Measured properties

Experiment gives Ti (polycrystal, β, first term (A1) of two-exponential fit, for Cr, 1243 to 1923 K) a diffusion prefactor D0 of 4.9 cm²/s.

Experiments find that Li (Im-3m, bcc, high-temperature term of two-exponential fit, for Li) has a diffusion prefactor D0 of 9.5 cm²/s.

Experiment gives Zr (β, low-energy term of two-exponential fit, for U, 1223 to 1773 K) a diffusion prefactor D0 of 3e-06 cm²/s.

Experiment gives GaAs (for Zn) a diffusion prefactor D0 of 6e-07 cm²/s.